Reported measurements

compound	Debye temperature (experimental) [K]
KCl (calorimetric)	218
ZnTe	223
Co2SiO4 (derived from measured elastic moduli at T, elastic, 400 K)	548
Al (fit to entire heat capacity curve, calorimetric)	398
C (Fd-3m, diamond, fitted to heat capacity near half the Dulong-Petit value, calorimetric)	1860
Ag (from sound velocities, elastic)	216
K (calorimetric, 0 K)	89
Re (Debye fit near T/theta = 0.3, calorimetric)	300
ZnO (P63mc, wurtzite, effective value from Lamb-Mössbauer factor)	317
Gd (Debye fit where cv is half the Dulong-Petit value, calorimetric)	152
NiZr (Cmcm, CrB type)	270
FeS2 (elastic)	703
LiF (Debye fit near T/theta = 0.3, calorimetric)	680
Dy (P63/mmc, hcp)	210
Pb0.05Sn0.95Te (Fm-3m, NaCl structure, from room-temperature elastic constants, elastic)	187.1
RbBr	131
AgBr	144
Th	163.7
Kr (solid, low-temperature limit, from T^3 specific heat, calorimetric)	72
FeS2 (cubic, from specific heat at T near half the Debye temperature, calorimetric)	630
Al (fitted to specific heat curve, calorimetric)	396
MgO (for T near half the Debye temperature, calorimetric)	800
Zn (from data between half the Debye temperature and the Debye temperature, calorimetric)	245
Cu3Pd (disordered, calorimetric)	323